Reported measurements

| formula | melting point [°C], measured |
|---|---|
| CsAgTeS3 (β-KAgTeS3 type) | 293 |
| Zn(NO3)2(H2O)2 (congruent) | 54 |
| Ba8Al10Si36 (Pm-3n, type I clathrate, approximate) | 1150 |
| Rb0.36Sn2.36Bi11.64Se20 (congruent) | 675 |
| Al | 659 |
| Tl2O3 (cubic) | 834 |
| Ge (Fd-3m, diamond cubic) | 945 |
| V0.85Ta0.15 (minimum of melting curve) | 1820 |